Reported measurements

Researchers measured Eu3SiO5 and found that its Curie temperature is 4 K.
Researchers measured MgFe2O4 (Fd-3m, polycrystal, spinel) and found that its Curie temperature is 710 K.
When Fe82B18 (amorphous, stress relieved at 620 K) is measured, the Curie temperature is 590 K.
Researchers measured Dy0.4Ho0.6Al2 (in 19 kOe field) and found that its Curie temperature is 54 K.
Researchers measured La0.8K0.1Na0.1MnO3 and found that its Curie temperature is 330 K.
When Ni0.9407V0.0593 is measured, the Curie temperature is 308 K.
Researchers measured SrFe12O19 (P63/mmc, magnetoplumbite) and found that its Curie temperature is 753 K.
When Ni (99.95% purity) is measured, the Curie temperature is 626 K.
When Co20Al3B6 is measured, the Curie temperature is 409 K.
Researchers measured MnAs0.7Sb0.3 and found that its Curie temperature is 230 K.
Researchers measured Mn11Ge8 (Mn11Cr8 type, ferromagnetic only above 150 K, antiferromagnetic below) and found that its Curie temperature is 274 K.
Researchers measured FeGe (P213, B20, approximate, bulk, paramagnet to helimagnet transition, zero field) and found that its Curie temperature is 280 K.
When Cu2MnAl is measured, the Curie temperature is 600 K.
When Pd0.92Co0.08 (zero pressure) is measured, the Curie temperature is 281 K.
Researchers measured Y2Co17 and found that its Curie temperature is 1180 K.
When Ni (polycrystal, approximate; commercial purity, 99.4% Ni) is measured, the Curie temperature is 633 K.
Researchers measured Mn0.037Ga0.963As (film) and found that its Curie temperature is 60 K.
When Sr2FeReO6 (tetragonal double perovskite, ferrimagnetic) is measured, the Curie temperature is 410 K.
When Li0.5Fe2.5O4 (spinel) is measured, the Curie temperature is 940 K.
Researchers measured NiCr2O4 (approximate) and found that its Curie temperature is 65 K.
When (In0.5Ga0.5)0.93Mn0.07As (approximate value) is measured, the Curie temperature is 110 K.
When Er0.4Ho0.6Rh4B4 (step in attenuation at magnetic ordering, reentrant superconductor) is measured, the Curie temperature is 3.45 K.
Researchers measured Au2MnAl and found that its Curie temperature is 200 K.
Researchers measured Ni3Mn (ordered, approximate, highly ordered regions after annealing at 700 K) and found that its Curie temperature is 700 K.